Experimental results

[experimental] HBr (solid): melting point = -86 °C
[experimental] AsF3: melting point = -5.9 °C
[experimental] P5N5Cl10 (pentamer): melting point = 41 °C
[experimental] ZnAl2O4 (Fd-3m, spinel): melting point = 1952 °C
[experimental] Y0.5Nd0.5Ba2Cu3O7 (incongruent (peritectic), oxygen content 7-δ): melting point = 1049 °C
[experimental] ZnSe (F-43m, zincblende, approximate): melting point = 1500 °C
[experimental] ThS2 (orthorhombic): melting point = 1905 °C
[experimental] InSb (F-43m, zincblende): melting point = 525.2 °C
[experimental] P (white): melting point = 44.4 °C
[experimental] Na5Ga8: melting point = 556 °C
[experimental] Ag2S: melting point = 836 °C
[experimental] Zn: melting point = 419.6 °C